Values from experiment

formula, source, thermal conductivity [W/(m K)]
"MgO (ceramic, approximate, 1473 K)", experimental, 5.8
"NaCo2O4 (ceramic, 576 K)", experimental, 1.3